B2Ru3Th has no energy gap: it is a metal. Ir3Th7 is a metal (Eg = 0 eV). B6Th is metallic, so its energy gap is 0 eV. Ru2Th has an energy gap of 0 eV. It is a metal. Ni3Th7 is a metal (Eg = 0 eV). The energy gap of Ir3Th is 0 eV, as it is metallic.